Bandgap
- NdFeO3: 2.06 eV
- Nd4InSbS9: 2.12 eV